Values from experiment

Experiments find that H2O (hexagonal ice) has a melting point of 0 °C.

Experiment gives W (cubic) a melting point of 3422 °C.

Experiment gives CrB2 a melting point of 2150 °C.

Experiment gives K2Si2O5 (orthorhombic) a melting point of 1015 °C.

Experiment gives Ni3B a melting point of 1166 °C.

Experiment gives K2CO3 a melting point of 878 °C.

Experiments find that Pt0.949Ir0.051 (solidus) has a melting point of 1780 °C.

Experiments find that NaAlSi3O8 (triclinic) has a melting point of 1100 °C.